Experimental results

compound & method & superconducting temperature [K] \\
\hline
Li2Mo6S8 (R-3, Chevrel phase) & experiment & 5.5 \\
V3Si (Pm-3n, A15, ordered crystalline state) & experiment & 17.1 \\
HgBa2Ca2Cu3O8 (Hg-1223, before oxygen anneal) & experiment & 115 \\
Al (fcc) & experiment & 1.2 \\
Ti70Nb25V5 (polycrystal, homogenized 1400 C and quenched) & experiment & 7.7 \\
Ba2LaCu3O7 (one rounded value for the whole rare-earth series) & experiment & 90 \\
Hg0.7Cr0.3Sr2Ca4Cu5O12.15 (polycrystal, 1245, onset, nominal starting composition, high-pressure synthesised) & experiment & 45 \\
LaRhSi3 (tI10 (BaNiSn3 type)) & experiment & 2.7 \\
Re (P63/mmc, hcp) & experiment & 1.699 \\
UBe13 & experiment & 0.9 \\
BaPb0.75Bi0.25O3 & experiment & 13 \\
La (hexagonal (α)) & experiment & 4.88 \\
Al (Fm-3m, fcc (A1)) & experiment & 1.17 \\
YBa2Cu4O8 (onset) & experiment & 81 \\
Bi (amorphous) & experiment & 6.11 \\
Ba2LuCu3O7 (orthorhombic 1-2-3 perovskite, midpoint of broad transition (about 10 K wide); oxygen content printed as 6+x, O7 nominal) & experiment & 85 \\
Nb3Ga (Pm-3n, A15) & experiment & 20 \\
DyMo6S8 (hR15 (Mo6PbS8 type)) & experiment & 2.1 \\
Rb2KC60 & experiment & 27 \\
Pr0.85LaCe0.15CuO4 (oxygen-reduced crystal) & experiment & 16 \\
YBa2Cu3O6.6 & experiment & 50 \\
TlSr2CaCu2O7 (approximate, ideal formula) & experiment & 50 \\
Tl1.7Ba2Ca1.06Cu2.32O8 (tetragonal, unspecified oxygen excess) & experiment & 108 \\
YBa2Cu3O6.9 (powder, onset, oxygen content estimated, minor secondary phases) & experiment & 90.98 \\
YBa2Cu3O7 (film, zero resistance, 100 nm thick c-axis film on SrTiO3) & experiment & 89.8 \\
Nb (Im-3m, bcc) & experiment & 9.2 \\
Na0.33CoO2(H2O)1.3 (approximate value) & experiment & 5 \\
Nb0.766Al0.234 (Pm-3n, A15, annealed, 50% of transition) & experiment & 18 \\
NbH0.05 (body-centred cubic) & experiment & 7.83 \\
Ti & experiment & 0.38 \\
YBa2Cu3O6.98 (film, resistive onset, oxygen content inferred from c) & experiment & 89.2 \\
Mo6Na2S8 (R-3, Mo6PbS8 type) & experiment & 8.6 \\